Values from experiment

In the laboratory, SiO2 (amorphous, fused silica, fibre, zero strain) shows a Poisson's ratio of 0.14.
According to lab measurements, Be has a Poisson's ratio of 0.032.
According to lab measurements, ZnSe (F-43m, zinc blende) has a Poisson's ratio of 0.28.
In the laboratory, PbI2 (P-3m1, CdI2 type, Hill average from single-crystal constants, 298 K) shows a Poisson's ratio of 0.313.